Values from experiment

## Si (for Sn, 1373 to 1473 K)
Measured results
activation energy of diffusion: 3.5 eV

## In (interstitial, for Au)
Measured results
activation energy of diffusion: 0.3 eV

## Ta (bcc, dilute limit, for D)
Measured results
activation energy of diffusion: 0.152 eV

## Ge (Fd-3m, diamond, lattice self-diffusion, for Ge)
Measured results
activation energy of diffusion: 3.1 eV

## CaF2 (for Ca, 1073 to 1473 K)
Measured results
activation energy of diffusion: 3.76 eV

## InSb (for Zn)
Measured results
activation energy of diffusion: 2.3 eV

## Ge (electronically intrinsic, for B, 1073 to 1173 K)
Measured results
activation energy of diffusion: 4.65 eV

## W (single-mechanism slope from data at two temperatures, for W, 1705 to 2500 K)
Measured results
activation energy of diffusion: 5.82 eV

## Ni3Al (Pm-3m, L1_2 (Cu3Au type), for Ni)
Measured results
activation energy of diffusion: 2.971 eV

## Na (for Na)
Measured results
activation energy of diffusion: 0.4 eV

## GaAs (for Ga, 1073 to 1498 K)
Measured results
activation energy of diffusion: 4.24 eV

## SiC (P63mc, 4H, for Si, 2123 to 2573 K)
Measured results
activation energy of diffusion: 8.1 eV

## Si (for Se, 1273 to 1523 K)
Measured results
activation energy of diffusion: 2.42 eV

## La0.6Ca0.4Fe0.2Co0.8O3 (for O, 973 to 1173 K)
Measured results
activation energy of diffusion: 1.45 eV

## CoO (self-diffusion in Co-deficient oxide at 0.2 atm O2, tracer value divided by correlation factor 0.78, for Co)
Measured results
activation energy of diffusion: 1.6478 eV

## NaCl (extrinsic range, impurity-controlled, for Na)
Measured results
activation energy of diffusion: 0.77 eV